Laboratory data

As measured, ZrO2 (film, anodic oxide) is found to have a breakdown field of 4 MV/cm.

As measured, Si3N4 (amorphous, film, film with permittivity 6.3) is found to have a breakdown field of 6.3 MV/cm.

Gd2O3 (film, at 5 mA/cm2, grown at high temperature on n-GaN, defective single crystal) was studied experimentally, and its breakdown field equals 0.1 MV/cm.

As measured, Y3Al5O12 (garnet, optical-frequency field, bulk, uncertain up to 50%) is found to have a breakdown field of 9.8 MV/cm.

As measured, GaP (F-43m, zincblende) is found to have a breakdown field of 1 MV/cm.

As measured, Al2O3 (film, atomic layer deposited, ~15 nm, MIM capacitor) is found to have a breakdown field of 8.61 MV/cm.

As measured, SiC (P63mc, 4H, doping-dependent, along c, 298 K) is found to have a breakdown field of 2.8 MV/cm.

As measured, InAs is found to have a breakdown field of 0.04 MV/cm.

Pb0.91La0.09(Zr0.65Ti0.35)O3 (film, Mn-doped, 1.5 um sol-gel film) was studied experimentally, and its breakdown field equals 1.7 MV/cm.

As measured, BeO (ceramic) is found to have a breakdown field of 0.34 MV/cm.

As measured, Na0.88Bi0.096Sr0.024Nb0.892Fe0.108O3 (ceramic, relaxor antiferroelectric solid solution) is found to have a breakdown field of 0.983 MV/cm.

BeO (ceramic, 1.5 mm thick, 97% dense) was studied experimentally, and its breakdown field equals 0.5 MV/cm.